Values from experiment

| formula | electron mass [m_e], measured |
|---|---|
| InP (density-of-states, approximate) | 0.078 |
| CdS (mean value) | 0.17 |
| Si (rounded, normal to (100) surface, two-fold valleys, longitudinal) | 0.9 |
| IrSb3 | 1.5 |
| Ge (transverse) | 0.081 |
| Ga0.40In0.60As0.85P0.15 (lattice-matched to InP) | 0.045 |
| AlSb (F-43m, zinc blende, conduction band minimum at X) | 0.39 |
| PbS (Fm-3m, rock-salt, band edge, L point, longitudinal) | 0.1 |
| PbBi4Te7 (P-3m1, strongly degenerate n-type) | 0.29 |
| ZnSe | 0.15 |
| CdTe (band mass, corrected for polaron coupling) | 0.088 |
| ZnO (film, 5e+20 carriers per cm³, density-of-states, approximate, degenerate Al-doped sputtered film) | 0.47 |
| GaN | 0.21 |
| AgCl (Fm-3m, rocksalt, band mass, corrected for polaron coupling) | 0.3 |
| InSb (bottom of conduction band) | 0.013 |
| InSb (cubic (Td)) | 0.013 |